Values from experiment

Measurements on CdSnAs2 (298 K) yield an electron mobility of 10000 cm²/(V s).
By experiment, one obtains for GaN (film, 6.3e+16 carriers per cm³, n-type, HVPE film on sapphire, Hall, 300 K) an electron mobility of 921 cm²/(V s).